Experimental results

According to lab measurements, Cu2CdSiTe4 (tetragonal) has a unit cell of a = 6.07 Å.

According to lab measurements, K3Zn2F7 (I4/mmm, Sr3Ti2O7 type) has a unit cell of a = 4.06 Å, c = 21.22 Å.

In the laboratory, UP2O7 (powder, α, cubic) shows a unit cell of a = 8.61 Å.

According to lab measurements, AgI (α) has a unit cell of a = 5.06 Å.